Reported measurements

composition & method & Young's modulus [GPa] \\
\hline
Al3Ti & experiment & 217 \\
Ni (fcc) & experiment & 207 \\
C (Fd-3m, diamond, diamond indenter) & experiment & 1141 \\
Al2O3 (polycrystal, α, 20 um diameter fibre, tensile modulus) & experiment & 382 \\
Al2O3 (film, α, thermally grown scale on FeCrAlY) & experiment & 403 \\
Y & experiment & 64 \\
Ag & experiment & 79.4 \\
Zn (P63/mmc, hcp, 293 K) & experiment & 100 \\